Reported measurements

NbC0.83 (Fm-3m, B1 (NaCl type)) was studied experimentally, and its unit cell equals a = 4.453 Å.
YbAl2 (Fd-3m, MgCu2 type (C15)) was studied experimentally, and its unit cell equals a = 7.88 Å.
Hg3CrO4S2 (edoylerite, monoclinic) was studied experimentally, and its unit cell equals c = 7.463 Å.
I2 was studied experimentally, and its unit cell equals a = 7.14 Å, b = 4.67 Å.
As measured, Ir3Si4 (powder, Rh3Si4 type) is found to have a unit cell of a = 18.87 Å.
Ce2S3 (α) was studied experimentally, and its unit cell equals a = 7.55 Å, b = 15.79 Å, c = 4.14 Å.
V204O256 (tetragonal ordered) was studied experimentally, and its unit cell equals a = 16.623 Å, c = 16.515 Å.
SrNiF5 (BaGaF5 type) was studied experimentally, and its unit cell equals a = 13.265 Å, b = 5.44 Å, c = 4.927 Å.
As measured, AlP (F-43m, zincblende, 300 K) is found to have a unit cell of a = 5.463 Å.
CuIO3(OH) (salesite) was studied experimentally, and its unit cell equals a = 10.773 Å, b = 6.696 Å, c = 4.78 Å.
As measured, Pb2NiTeO6 (cubic) is found to have a unit cell of a = 7.97 Å.
As measured, Ba3Sr4(BO3)3F5 (P63mc) is found to have a unit cell of a = 10.895 Å, c = 6.938 Å.